{"formula": "CeO2 (Fm-3m, fluorite)", "source": "measured", "linear thermal expansion coefficient [10⁻⁶/K]": 10.6}
{"formula": "SiO2 (amorphous, 500 K)", "source": "measured", "linear thermal expansion coefficient [10⁻⁶/K]": 0.58}
{"formula": "HfSiO4 (I41/amd, zircon, 1293 K)", "source": "measured", "linear thermal expansion coefficient [10⁻⁶/K]": 3.1}
{"formula": "Au (400 K)", "source": "measured", "linear thermal expansion coefficient [10⁻⁶/K]": 14.5}
{"formula": "Be", "source": "measured", "linear thermal expansion coefficient [10⁻⁶/K]": 12.4}
{"formula": "Sn (I41/amd, β (white tin), in the basal plane, 173 K)", "source": "measured", "linear thermal expansion coefficient [10⁻⁶/K]": 14.3}
{"formula": "C (graphite, 313 K)", "source": "measured", "linear thermal expansion coefficient [10⁻⁶/K]": 7.92}
{"formula": "Al (573 K)", "source": "measured", "linear thermal expansion coefficient [10⁻⁶/K]": 25.3}
{"formula": "SrMo0.8Fe0.2O3 (perovskite, oxygen-deficient, in 5% H2-N2, 573 to 1123 K)", "source": "measured", "linear thermal expansion coefficient [10⁻⁶/K]": 13.4}
{"formula": "AlN (mean, 298 to 1273 K)", "source": "measured", "linear thermal expansion coefficient [10⁻⁶/K]": 5.6}
{"formula": "Rh (Fm-3m, fcc, 293 K)", "source": "measured", "linear thermal expansion coefficient [10⁻⁶/K]": 8.28}
{"formula": "Pu (Im-3m, ε, bcc, 749 to 913 K)", "source": "measured", "linear thermal expansion coefficient [10⁻⁶/K]": 25.6}